{"formula": "Co0.74Fe2.26O4 (spinel, self-diffusion, for Co, 1403 K)", "source": "lab-measured", "diffusion coefficient [cm²/s]": 1.9e-09}
{"formula": "Fe (α, for N, 373 K)", "source": "lab-measured", "diffusion coefficient [cm²/s]": 8.3e-14}
{"formula": "Ag (initial concentration 2 at% Cd, for Cd, 1168 K)", "source": "lab-measured", "diffusion coefficient [cm²/s]": 1.3e-08}
{"formula": "Fe (α (bcc), for Fe, 1173 K)", "source": "lab-measured", "diffusion coefficient [cm²/s]": 3.66e-11}
{"formula": "Ti0.96Mo0.04 (β, partial diffusion coefficient, for Ti, 1523 K)", "source": "lab-measured", "diffusion coefficient [cm²/s]": 6.72e-09}
{"formula": "NiCr2O4 (for Cr, 1273 K)", "source": "lab-measured", "diffusion coefficient [cm²/s]": 2.8e-13}
{"formula": "AgI (interdiffusion, about 5 mol% concentration difference, for Li, 473 K)", "source": "lab-measured", "diffusion coefficient [cm²/s]": 4.5e-06}
{"formula": "Si (interstitial Cr, from CrB pairing, p-type, for Cr, 298 K)", "source": "lab-measured", "diffusion coefficient [cm²/s]": 5.3e-17}
{"formula": "Cu (interdiffusion, 5.6 at.% Sn initially, for Sn, 923 K)", "source": "lab-measured", "diffusion coefficient [cm²/s]": 6.9e-11}
{"formula": "Cu (partial diffusion coefficient, for Ti, 1123 K)", "source": "lab-measured", "diffusion coefficient [cm²/s]": 1.1e-09}
{"formula": "FeS (independent of sulphur activity, for Fe, 1073 K)", "source": "lab-measured", "diffusion coefficient [cm²/s]": 1.8e-07}
{"formula": "CoO (chemical diffusion coefficient, Li-doped x=0.0118, in air, for Co, 1273 K)", "source": "lab-measured", "diffusion coefficient [cm²/s]": 3.7e-07}